Reported measurements

formula, source, Curie-Weiss temperature [K]
"U3Sn5 (polycrystal, Curie-Weiss fit above 180 K)", lab-measured, -30
"DyPt2Al3 (Cmmm, YPt2Al3 type)", lab-measured, 1
Nd2S3 (γ), lab-measured, -42
U(In0.4Sn0.6)3, lab-measured, -9
MnSO4 (77 to 660 K), lab-measured, -22
TbNi2B2C (in the basal plane), lab-measured, 16
"NdCoO3 (powder, fit below 250 K)", lab-measured, -51
Pd0.5In0.5 (Curie-Weiss fit with added temperature-independent term), lab-measured, -11
"EuPt4Ge12 (Im-3, filled skutterudite)", lab-measured, -12
Ti0.230Ni0.270Ga0.500, lab-measured, 20
"Ba2LiOsO6 (Fm-3m, double perovskite)", lab-measured, -40
RbNiF3 (6H), lab-measured, -300
"TbCo2Ge2 (I4/mmm, powder, ThCr2Si2 type)", lab-measured, -44
Ho0.8Lu0.2B12 (approximate), lab-measured, -14
"TbPd2Sn (Fm-3m, L2_1 (Heusler))", lab-measured, -8.6
Gd2O2SO4 (powder), lab-measured, -5
Ce5Si3, lab-measured, -50
YbNiB4 (polycrystal), lab-measured, -124
"Sr2VO4 (powder, fit 10-70 K, below the transition, 50 kOe)", lab-measured, -20
NaCrS2, lab-measured, 37
KCoF3 (Pm-3m), lab-measured, -125
CsReF6, lab-measured, -35
"Ba2YReO6 (Fm-3m, double perovskite)", lab-measured, -616
"Dy (P63/mmc, α, polycrystal or average)", lab-measured, 153